C (graphite, enthalpy of atomisation at 298 K, not 0 K, 298.15 K) was studied experimentally, and its cohesive energy equals 170.89 kcal/mol. Ce (sublimation enthalpy at 298 K, 298 K) was studied experimentally, and its cohesive energy equals 95 kcal/mol. As measured, Nd (enthalpy of vaporization of the solid at 298 K, 298 K) is found to have a cohesive energy of 78.3 kcal/mol. Ca (enthalpy of atomisation at 298 K, 298 K) was studied experimentally, and its cohesive energy equals 42.6 kcal/mol.